- CePt3Si (approximate, higher-Tc phase of inhomogeneous samples): superconducting temperature (lab-measured) 0.75 K
- POsZr (P-62m, Fe2P type): superconducting temperature (lab-measured) 7.4 K
- Bi2Sr2CaCu2O8 (Bi-2212, onset, annealed in oxidizing conditions): superconducting temperature (lab-measured) 72 K
- PtV3.5: superconducting temperature (lab-measured) 1.3 K
- NbN (Fm-3m, film, B1): superconducting temperature (lab-measured) 16 K
- B12Sc: superconducting temperature (lab-measured) 0.39 K
- Bi2Sr2Ca2Cu3O10 (film, characteristic of the phase): superconducting temperature (lab-measured) 115 K
- Ba2Ca2Cu3O8 (0223, highest reported, nominal oxygen content): superconducting temperature (lab-measured) 120 K
- Ti0.6342Nb0.3658 (Im-3m, bcc, transition midpoint; beta-annealed and quenched): superconducting temperature (lab-measured) 9 K
- Nb0.85Ir1.15 (orthorhombic): superconducting temperature (lab-measured) 4.6 K
- Tl2Ba2Ca2Cu3O10 (Tl-2223, maximum for the series): superconducting temperature (lab-measured) 125 K
- Bi2Sr2Ca2Cu3O10 (Bi-2223, approximate, typical value): superconducting temperature (lab-measured) 105 K